Reported measurements

## PdPS (Pbcn, PdPS type, shorter of two, for Pd-P)
Experimental results
bond length: 2.3 Å

## Yb (Im-3m, β (bcc), high-temperature phase, stable above 1005 K, for Yb-Yb)
Experimental results
bond length: 3.9 Å

## In2Na5Te6 (Cmc21, for Te-Te)
Experimental results
bond length: 2.9 Å

## CuZrF6(H2O)4 (average Zr-F, six-coordinate Zr, for Zr-F)
Experimental results
bond length: 2 Å